V3Si (cubic) by measurement -> unit cell a = 4.721 Å
Zr0.85Ca0.15O1.85 (Fm-3m, cubic fluorite, quenched from 1600 C) by measurement -> unit cell a = 5.13 Å
Fe0.5Ni0.5As2 (loellingite) by measurement -> unit cell a = 5.138 Å, b = 5.92 Å, c = 3.108 Å
CaMgUO2(CO3)3(H2O)12 (swartzite, synthetic) by measurement -> unit cell a = 11.08 Å, b = 14.634 Å, c = 6.439 Å
KNbO3 (film, epitaxial on (100) SrTiO3, pseudocubic cell) by measurement -> unit cell a = 4.004 Å
Co1.5PMo12O40(H2O)29 (Fd-3m, cubic, structure type B) by measurement -> unit cell a = 23.11 Å
BCN (powder, hexagonal, sample 3 of 3) by measurement -> unit cell a = 2.509 Å, c = 6.808 Å
CaPuF6 (LaF3 type) by measurement -> unit cell a = 6.918 Å, c = 7.097 Å